Reported measurements

| formula | refractive index, experimental |
|---|---|
| Re (at 589 nm, abraded surface) | 3.18 |
| (NH4)2SO4 (at 589 nm, mascagnite, synthetic, middle principal value) | 1.523 |
| AlN (film, at 280 nm, on sapphire, dislocation density 4.24e8 cm-2) | 2.25 |
| PbF2 (at 589 nm, 9-coordinated Pb, mean over crystal directions if anisotropic) | 1.847 |